composition & method & unit cell \\
\hline
Sr (Im-3m, bcc, 887 K) & experiment & a = 4.849 Å \\
Na0.5La0.5MoO4 (I41/a, scheelite) & experiment & a = 5.328 Å, c = 11.7 Å \\
CrTe (NiAs type) & experiment & a = 3.989 Å, c = 6.223 Å \\
TmRu4B4 (I41/acd, LuRu4B4 type) & experiment & a = 7.429 Å, c = 14.965 Å \\
WO3 (triclinic, phase stable 233 to 290 K) & experiment & a = 7.3 Å, b = 7.52 Å, c = 7.69 Å \\
MgI2(H2O)8 & experiment & a = 9.948 Å, b = 15.652 Å, c = 8.585 Å \\
CrCoF5(H2O)7 (powder, triclinic, 298 K) & experiment & a = 6.533 Å, b = 8.907 Å, c = 10.446 Å \\
Ca1.54Mn1.46Fe(PO4)3 (alluaudite, 293 K) & experiment & a = 12.349 Å, b = 12.657 Å, c = 6.465 Å \\
Fe0.3734Ni0.6266 (fcc, 298 K) & experiment & a = 3.57 Å \\
PbCO3 (aragonite type, axes in printed order, longest first, not the Pnma setting) & experiment & a = 8.468 Å, b = 6.146 Å, c = 5.166 Å \\
Cu6PbO2(SeO3)2Cl5 (allochalcoselite) & experiment & a = 18.468 Å, b = 6.147 Å, c = 15.314 Å \\
RbCaF3 (perovskite, cubic or pseudocubic cell) & experiment & a = 4.452 Å \\
TiTe (NiAs-type superlattice, superlattice cell) & experiment & a = 7.704 Å \\
Mg1.2Fe1.6Sn0.2O4 (Fd-3m, spinel, slowly cooled) & experiment & a = 8.418 Å \\
Na0.49Ca0.51Al1.51Si2.49O8 (plagioclase (labradorite, low)) & experiment & a = 8.18 Å, b = 12.859 Å, c = 7.112 Å \\
CsCl (Pm-3m, powder, CsCl type, from d-spacing of (100)) & experiment & a = 4.12 Å \\
FeOOH (akaganéite (β)) & experiment & a = 10.56 Å, b = 3.031 Å, c = 10.483 Å \\
Nb3Sn & experiment & a = 5.289 Å \\
TlNiF3 (hexagonal, 298 K) & experiment & a = 5.87 Å, c = 14.37 Å \\
In18Sn7S34 (orthorhombic) & experiment & a = 15.122 Å, b = 22.7 Å, c = 3.833 Å \\
Tl2AgBi(NO2)6 & experiment & a = 11.06 Å \\
Te2I & experiment & a = 15.295 Å, b = 13.694 Å, c = 4.123 Å \\
VC (Fm-3m, rock salt) & experiment & a = 4.136 Å \\
CsMgCl3 (P63/mmc, hexagonal, CsNiCl3 type) & experiment & a = 7.269 Å, c = 6.187 Å \\
FeAs2 (marcasite) & experiment & c = 2.86 Å \\
Ca(UO2)(CO3)2(H2O)5 (zellerite) & experiment & a = 11.22 Å, b = 19.252 Å, c = 4.933 Å \\
NaTaO3 (Pm-3m, cubic perovskite) & experiment & a = 3.929 Å \\
LiH (Fm-3m, rock-salt, natural lithium, 798 K) & experiment & a = 4.188 Å \\
Co2MnSn (Fm-3m, Cu2MnAl type) & experiment & a = 6.003 Å \\
S7IAsF6 & experiment & a = 15.516 Å, b = 11.813 Å, c = 11.65 Å \\
Ca(H3O)2(UO2)2(SiO4)2(H2O)2 (uranophane) & experiment & a = 15.858 Å, b = 6.985 Å, c = 6.641 Å \\
(Pb2FeS3)0.58NbS2 (orthorhombic misfit layer, both sublattices) & experiment & c = 14.081 Å \\